Experimental results

As measured, NaFe(SO4)2 (powder, monoclinic, relative to metallic iron, for Fe, 298 K) is found to have an isomer shift of 0.46 mm/s.